Measured properties

Q: What grain-boundary energy has been measured for Ag (polycrystal, general high-angle boundary, 1223 K)?
A: 0.375 J/m².

Q: What grain-boundary energy has been measured for Fe (polycrystal, δ, high-angle, 1753 K)?
A: 0.985 J/m².

Task: give the experimental result for Cu0.7Zn0.3 (fcc, high-angle).
Answer: grain-boundary energy 0.595 J/m²

Q: What grain-boundary energy has been measured for Au (grain boundary)?
A: 0.364 J/m².